Measured properties

## Cr2AlC (approximate, from two later studies)
Experimental results
longitudinal speed of sound: 8000 m/s

## SiO2 (amorphous, vitreous silica)
Experimental results
longitudinal speed of sound: 5850 m/s

## LiNbO3 (along 35 deg rotated y)
Experimental results
longitudinal speed of sound: 7400 m/s

## K (Im-3m, bcc, 293 K)
Experimental results
longitudinal speed of sound: 2600 m/s

## Nb4AlC3 (approximate, probably nonstoichiometric)
Experimental results
longitudinal speed of sound: 6611 m/s

## Mo (typical value)
Experimental results
longitudinal speed of sound: 6300 m/s

## AlN (film, sputtered c-axis normal polycrystalline film, along c)
Experimental results
longitudinal speed of sound: 11550 m/s

## Zn4Si2O7(OH)2(H2O) (hemimorphite, near b-c plane; along = direction cosines, along [0.007,-0.965,0.261], 298 K)
Experimental results
longitudinal speed of sound: 6308 m/s

## Al2O3 (sapphire)
Experimental results
longitudinal speed of sound: 11000 m/s

## BaTiO3 (ceramic, poled ceramic, along poling axis, constant D (piezoelectrically stiffened), 298 K)
Experimental results
longitudinal speed of sound: 5470 m/s

## Na2CoGeO4 (orthorhombic, along [100])
Experimental results
longitudinal speed of sound: 5540 m/s

## Ta2AlC (211 MAX phase)
Experimental results
longitudinal speed of sound: 5350 m/s

## KAlSi3O8 (C2/m, orthoclase, average velocity for the mineral)
Experimental results
longitudinal speed of sound: 5800 m/s

## Zn4Si2O7(OH)2(H2O) (hemimorphite, near a-c plane; along = direction cosines, along [0.936,-0.005,-0.352], 298 K)
Experimental results
longitudinal speed of sound: 5314 m/s

## SiO2 (quartz, average for the mineral)
Experimental results
longitudinal speed of sound: 6050 m/s

## Pb0.99Mn0.01Te
Experimental results
longitudinal speed of sound: 2801 m/s

## Ag
Experimental results
longitudinal speed of sound: 3660 m/s

## Mn (polycrystal, complex cubic)
Experimental results
longitudinal speed of sound: 5219 m/s

## Mg0.44Fe0.56O (magnesiowustite, isotropic average from single-crystal constants)
Experimental results
longitudinal speed of sound: 7312 m/s

## CaMgSi2O6 (diopside, isotropic Voigt-Reuss-Hill average from single-crystal elastic constants)
Experimental results
longitudinal speed of sound: 7860 m/s

## Mg (polycrystal, hcp)
Experimental results
longitudinal speed of sound: 5797 m/s

## SiO2 (α-quartz, constant D, piezoelectrically stiffened, along a, 300 K)
Experimental results
longitudinal speed of sound: 5730 m/s

## Zn4Si2O7(OH)2(H2O) (hemimorphite, near a-c plane; along = direction cosines, along [-0.995,0.027,0.092], 298 K)
Experimental results
longitudinal speed of sound: 5027 m/s

## KAlSi3O8 (orthoclase, average over directions)
Experimental results
longitudinal speed of sound: 5700 m/s

## LaFe3CoSb12 (Im-3, filled skutterudite, 298 K)
Experimental results
longitudinal speed of sound: 4484 m/s

## Cu (293 K)
Experimental results
longitudinal speed of sound: 4759 m/s

## Ge
Experimental results
longitudinal speed of sound: 5400 m/s

## Sm0.91Y0.09S (Fm-3m, polycrystal, NaCl type)
Experimental results
longitudinal speed of sound: 4090 m/s

## Al (polycrystal, fcc)
Experimental results
longitudinal speed of sound: 6409 m/s

## Er (P63/mmc, hcp, 293 K)
Experimental results
longitudinal speed of sound: 3080 m/s

## Si (Fd-3m, diamond, along [110], 298 K)
Experimental results
longitudinal speed of sound: 9101 m/s

## Cu (polycrystal, unstressed)
Experimental results
longitudinal speed of sound: 4670 m/s